Experimental results

composition, source, refractive index
"Mn2SeBr2 (mean index, yellow-grey form)", experimental, 1.64
"NH4ZnF3 (at 589 nm, greatest principal value)", experimental, 1.481
"NiSO4(H2O)7 (P212121, at 589 nm, morenosite, middle principal value)", experimental, 1.4893
"CoSO4(H2O)7 (at 589 nm, least principal value)", experimental, 1.4728
"C (diamond, infrared window context)", experimental, 2.38
NH4Co(NH3)2(NO2)4 (middle principal value), experimental, 1.715
"ZrO2 (film, within transparency range)", experimental, 2.1
"LiIO3 (at 1064.2 nm, in the basal plane)", experimental, 1.8517
"FeAsO4(H2O)2 (at 589 nm, scorodite, natural mineral, greatest principal value)", experimental, 1.814
"Cu2Pb5(SO4)3(CO3)(OH)6 (Pmn21, at 589 nm, caledonite, greatest principal value)", experimental, 1.909
"K2Co(SO4)2(H2O)6 (at 434 nm, monoclinic, middle principal value)", experimental, 1.4961
"Ca2MgSi2O7 (at 589 nm, akermanite)", experimental, 1.633
"Ca3Be2Si3O10(OH)2 (P42/n, at 589 nm, aminoffite, along c)", experimental, 1.637
"Sb2S3 (film, at 650 nm)", experimental, 2.5
"MgSiO3 (at 589 nm, enstatite (orthorhombic), natural colourless gem, Mg-rich, least principal value)", experimental, 1.658
PbTe (at 4000 nm), experimental, 6.038
"LiNbO3 (at 589.3 nm, along c)", experimental, 2.203
"CaHAsO4 (at 589 nm, weilite, least principal value)", experimental, 1.664
"Na2CO3(H2O)10 (at 589 nm, greatest principal value, 298 K)", experimental, 1.44
"SiO2 (at 104384 nm, quartz, in the basal plane)", experimental, 2.1248
"As2Se3 (amorphous, approximate linear index)", experimental, 2.7
"NaClO4 (at 589 nm, orthorhombic, least principal value)", experimental, 1.4606
"ZrF4 (C2/c, at 589 nm, monoclinic, least principal value)", experimental, 1.57
"Cs2Ce(SO4)3(H2O)3 (P2221, orthorhombic, greatest principal value)", experimental, 1.66
MgF2 (approximate), experimental, 1.38
RbTiOPO4 (greatest principal value), experimental, 1.854
"ZnTe (at 10600 nm, cubic)", experimental, 2.7
"CaMgSi1.83Ti0.17O6 (at 589 nm, diopside, 10 wt% CaMgTi2O6 in diopside, greatest principal value)", experimental, 1.73
"Pb4MnFe(VO4)4(H2O)2 (P21/m, at 671 nm, brackebuschite, middle principal value)", experimental, 2.36
"Al2(OH)2Si4O10 (P-1, at 589 nm, pyrophyllite 1Tc, middle principal value)", experimental, 1.588
Ca3Al2O6(H2O)6 (at 589 nm), experimental, 1.603
"Ca0.35Mg1.65Si2O6 (at 589 nm, clinopyroxene, least principal value)", experimental, 1.653